AgZnPS4 exhibits a band gap of around 2.76 eV. The accepted value for the band gap of Na2ZnGe2S6 is 3.25 eV.